| Compound | Bandgap (eV) |
|---|---|
| CuAgZnSnS4 | 1.4 |
| La2Au3Sn6 | 0 |
| BaSnS2 | 2.4 |
| dicalcium stannate (Ca2SnO4) | 5.05 |